By experiment, one obtains for Ca2SiO4 (larnite (β)) a density of 3.29 g/cm³.

By experiment, one obtains for Tl4Sn5S12 (triclinic) a density of 5.54 g/cm³.

By experiment, one obtains for W (film, ion beam sputtered, contains 1.6-4.6 at.% Ar) a density of 19.3 g/cm³.

Measurements on CsH5(AsO4)2 (P21/c, calculated from X-ray cell) yield a density of 3.235 g/cm³.

By experiment, one obtains for Mg (298 K) a density of 1.748 g/cm³.

By experiment, one obtains for ZrCl3 (hexagonal) a density of 3 g/cm³.

By experiment, one obtains for KMg3AlSi3O10F2 (synthetic mica, given as specific gravity) a density of 2.85 g/cm³.

By experiment, one obtains for Ca6Al2(SO4)3(OH)12(H2O)26 (P31c, ettringite, 298 K) a density of 1.73 g/cm³.

Measurements on CaEr2S4 (orthorhombic) yield a density of 5.18 g/cm³.

Measurements on SiO2 (high tridymite (hexagonal, Z = 4), above 420 C) yield a density of 2.19 g/cm³.

Measurements on Cu (cubic, 293 K) yield a density of 8.92 g/cm³.

By experiment, one obtains for Ca10(PO4)6CO3(H2O) (P63/m, carbonate-apatite, 298 K) a density of 3.281 g/cm³.

By experiment, one obtains for Ag (Fm-3m, 3C, pure) a density of 10.5 g/cm³.

Measurements on SiO2 (amorphous, dense gel-derived silica (type V)) yield a density of 2.2 g/cm³.

By experiment, one obtains for Mn2SiO4 (Pnma, tephroite (olivine), synthetic) a density of 4.12 g/cm³.

Measurements on AlB12 (β) yield a density of 2.557 g/cm³.

By experiment, one obtains for CaMn(CO3)2 (R-3, kutnahorite, dolomite type, specific gravity) a density of 3.12 g/cm³.

By experiment, one obtains for Mg2B14 (Imma, powder, MgAlB14 type) a density of 2.59 g/cm³.

Measurements on Ca2SiO3(OH)2 (hillebrandite) yield a density of 2.66 g/cm³.

By experiment, one obtains for BiI3 (298 K) a density of 5.8 g/cm³.

By experiment, one obtains for Cu2ZnSnSe4 (tetragonal, grown by chemical transport) a density of 5.657 g/cm³.

Measurements on SmFeO3 (perovskite, from unit-cell volume) yield a density of 7.257 g/cm³.

Measurements on CoSbS (Pbca, paracostibite) yield a density of 6.97 g/cm³.

By experiment, one obtains for Ca3Al2(SiO4)3 (grossular, natural mineral, near-ideal composition) a density of 3.62 g/cm³.

By experiment, one obtains for MgAsO3(OH)(H2O)7 (C2/c, rösslerite, monoclinic) a density of 1.953 g/cm³.

Measurements on PrIn3S6 (Pbam, orthorhombic, directly measured density) yield a density of 4.4 g/cm³.

Measurements on BeO (ceramic, sintered, 99.5% purity) yield a density of 2.9 g/cm³.

By experiment, one obtains for Ca3Fe2(SiO4)3 (Ia-3d, andradite garnet, specific gravity of mineral) a density of 3.8 g/cm³.

By experiment, one obtains for RuS2 (Pa-3, pyrite) a density of 6.23 g/cm³.

Measurements on Nd (P63/mmc, hcp, calculated from cell dimensions) yield a density of 7.004 g/cm³.

Measurements on KHCO3 (monoclinic, specific gravity) yield a density of 2.17 g/cm³.

Measurements on (UO2)3(AsO4)2(H2O)12 (trögerite) yield a density of 3.3 g/cm³.